| formula | linear thermal expansion coefficient [10⁻⁶/K], experimental |
|---|---|
| NbN (Fm-3m, rock salt) | 10.1 |
| Re (P63/mmc, hcp, 773 K) | 6.12 |